With a forbidden gap of 2.91 eV, CeScO₃ is a semiconductor.

For Cu₂CeSe₃, $E_g$ = 0.22 eV.